Experimental results

By experiment, one obtains for PbSe (2.7e+19 carriers per cm³, lattice part, p-type, Na and Cl doped, grown with 3 NaCl per PbSe, 298 K) a thermal conductivity of 1.67 W/(m K).